Experimental results

Task: give the experimental result for SiC (α, hexagonal, 298 K).
Answer: formation enthalpy -62.8 kJ/mol